Researchers measured DyMnO3 (orthorhombic, Birch-Murnaghan fit to compression data, 298 K) and found that its bulk modulus is 192 GPa.

Researchers measured CaFeSi2O6 (hedenbergite, adiabatic, 298 K) and found that its bulk modulus is 120 GPa.

When La1.85Sr0.15CuO4 (powder, from ambient and 0.6 GPa data, pressure known to 5%) is measured, the bulk modulus is 170 GPa.

When CeAl2 (Fd-3m, powder, C15 Laves, methanol-ethanol medium, 298 K) is measured, the bulk modulus is 63 GPa.

When Ca3Al2(SiO4)3 (Ia-3d, grossular garnet, adiabatic, isotropic average, 300 K) is measured, the bulk modulus is 167.8 GPa.

When SiO2 (amorphous, fused quartz, approximate) is measured, the bulk modulus is 36.5 GPa.

When ZnS is measured, the bulk modulus is 76.3 GPa.

Researchers measured ZrSiO4 (metamict zircon, metamict, adiabatic, Hill average of single-crystal constants, 298 K) and found that its bulk modulus is 165.47 GPa.